Reported measurements

formula, source, reflectance [%]
"Al (film, at 500 nm, evaporated)", lab-measured, 90